Laboratory data

When Cu3Pt (Pm-3m, ordered L1_2, phonon part only, residual resistivity subtracted, 298 K) is measured, the resistivity is 2.7 μΩ cm. Researchers measured YBa2Cu3O7 (positive temperature coefficient, along c, 300 K) and found that its resistivity is 5000 μΩ cm. When TiN (film, LPCVD at 670 °C, optimized annealing, residual Cl impurity, approximate) is measured, the resistivity is 85 μΩ cm. Researchers measured Mn (350 K) and found that its resistivity is 146.1 μΩ cm.